Q: What Curie temperature has been measured for La0.57Gd0.1Ca0.33MnO3 (perovskite)?
A: 175 K.

Q: What Curie temperature has been measured for EuRu4Sb12 (Im-3, filled skutterudite)?
A: 4 K.

Task: give the experimental result for Fe4N (γ').
Answer: Curie temperature 760 K

Q: What Curie temperature has been measured for FeInCrS4 (Fd-3m, spinel)?
A: 75 K.